- Fe2SiO4 (Pnma, fayalite, Voigt-Reuss-Hill average, 298 K): longitudinal speed of sound (experimental) 6.64 km/s
- Li (along [111], 298 K): longitudinal speed of sound (experimental) 7.09 km/s
- NiF2 (P42/mnm, rutile, isotropic Hill average from single-crystal elastic constants, 300 K): longitudinal speed of sound (experimental) 6.147 km/s
- TlCdF3 (Pm-3m, cubic perovskite, Hill average of single-crystal elastic constants, 298 K): longitudinal speed of sound (experimental) 3.536 km/s
- Pd77.5Cu6Si16.5 (amorphous, 298 K): longitudinal speed of sound (experimental) 4.584 km/s
- Cr: longitudinal speed of sound (experimental) 6.61 km/s
- NaCl (Fm-3m, rock salt, X-cut, along [100]): longitudinal speed of sound (experimental) 4.78 km/s
- LiIO3 (along [001]): longitudinal speed of sound (experimental) 4.13 km/s
- Mg2SiO4 (Pnma, forsterite, Voigt-Reuss-Hill average, 298 K): longitudinal speed of sound (experimental) 8.57 km/s
- Al2O3 (approximate): longitudinal speed of sound (experimental) 10.52 km/s
- NaBi(MoO4)2 (I41/a, scheelite type, along [110]): longitudinal speed of sound (experimental) 4.546 km/s
- NH4Al(SO4)2(H2O)12 (cubic, Hill average of single-crystal constants, 298 K): longitudinal speed of sound (experimental) 3.978 km/s
- CaMg(CO3)2 (R-3, dolomite): longitudinal speed of sound (experimental) 7.05 km/s
- Ti: longitudinal speed of sound (experimental) 6.3 km/s
- ErRh4B4 (polycrystal): longitudinal speed of sound (experimental) 6 km/s
- ZnS (hexagonal, along c, 293 K): longitudinal speed of sound (experimental) 5.582 km/s
- V (polycrystal, 293 K): longitudinal speed of sound (experimental) 6 km/s
- Fe (bcc, 298 K): longitudinal speed of sound (experimental) 5.9 km/s
- Mg10Si3O14(OH)4 (superhydrous B, Hill average of single-crystal elastic constants): longitudinal speed of sound (experimental) 9.23 km/s
- Fe2O3 (R-3c, polycrystal, hematite, 298 K): longitudinal speed of sound (experimental) 7.901 km/s
- SrSO4 (celestite, isotropic polycrystalline average): longitudinal speed of sound (experimental) 5.02 km/s
- MnF2 (P42/mnm, rutile, Hill average of single-crystal constants, 293 K): longitudinal speed of sound (experimental) 5.742 km/s
- Nb: longitudinal speed of sound (experimental) 5.06 km/s
- CaF2 (Fm-3m, fluorite): longitudinal speed of sound (experimental) 6.68 km/s